Measured properties

When RuSb (MnP type) is measured, the unit cell is a = 5.96 Å, b = 3.7 Å, c = 6.58 Å. When Ag5Zn8 (I-43m, gamma-brass type (D8_2)) is measured, the unit cell is a = 9.34 Å.